As measured, W (cubic, 298 K) is found to have an elastic constant C44 of 151 GPa.
As measured, RbCl (300 K) is found to have an elastic constant C44 of 4.78 GPa.
As measured, Pd (adiabatic, 300 K) is found to have an elastic constant C44 of 71.7 GPa.
As measured, Au (adiabatic, 0 K) is found to have an elastic constant C44 of 45.4 GPa.